Energy gap
- Cd₄SiS₆: 2.75 eV
- Cd₂P₂Se₆: 2.28 eV